[measured] Cr (representative value): Debye temperature = 485 K
[measured] NaCl (from Debye-Waller factor, diffraction, 290 K): Debye temperature = 292 K
[measured] BP: Debye temperature = 985 K
[measured] Cr (low-temperature limit, calorimetric, 0 K): Debye temperature = 585 K
[measured] Hg (solid, approximate, 0 K): Debye temperature = 75 K
[measured] CuCl (derived from elastic constants, elastic, 300 K): Debye temperature = 141 K
[measured] Ge (Fd-3m, diamond cubic, elastic): Debye temperature = 377 K
[measured] CuInSe2 (I-42d, chalcopyrite, 0 K value, calorimetric): Debye temperature = 222 K
[measured] Ti0.595Nb0.345Mn0.060 (Im-3m, bcc, beta-annealed and quenched, calorimetric): Debye temperature = 248 K
[measured] Ge (Debye fit where heat capacity is half the Dulong-Petit value, calorimetric): Debye temperature = 360 K
[measured] Ho (elastic, 298 K): Debye temperature = 183 K
[measured] Ni (from Mössbauer recoilless fraction): Debye temperature = 413 K